formula & method & density [g/cm³] \\
\hline
CaSi2B2O8 (danburite, given as specific gravity, 298 K) & experiment & 3 \\
Al2SiO4F2 (topaz, 293 K) & experiment & 3.49 \\
LaF3 & experiment & 5.93 \\
OsPS (P21/c, arsenopyrite type, 298 K) & experiment & 9.24 \\
CuCl2(H2O)2 (Pmna, eriochalcite) & experiment & 2.516 \\
V3N (hexagonal) & experiment & 5.98 \\
Na2LiFeSi6O15 (Cmce, emeleusite, calculated from X-ray cell) & experiment & 2.81 \\
ZnS (F-43m, sphalerite, specific gravity) & experiment & 4 \\
Li (Im-3m, bcc, 273 K) & experiment & 0.539 \\
SiC (β, whiskers) & experiment & 3.2 \\
Fe3O4 (magnetite (spinel)) & experiment & 5.18 \\
KClO3 (293 K) & experiment & 2.338 \\
K2Se (Fm-3m, fluorite) & experiment & 2.29 \\
Pd13In5.25Sb3.75 (τ2, monoclinic, calculated from X-ray cell) & experiment & 10.744 \\
K (200 K) & experiment & 0.873 \\
ZrI4 (cubic) & experiment & 4.85 \\
Cu2EuGeS4 (trigonal, calculated from X-ray cell) & experiment & 4.832 \\
MnWO4 (huebnerite) & experiment & 7.2 \\
Y2(SO4)3(H2O)8 (X-ray density) & experiment & 2.56 \\
CrO2 (tetragonal) & experiment & 4.83 \\
Ba6Er2Al4O15 (theoretical full density) & experiment & 5.81 \\
Tb3Ga5O12 (theoretical density) & experiment & 7.13 \\
Pb (approximate mean of several sources) & experiment & 11.38 \\
NdS (cubic) & experiment & 6.24 \\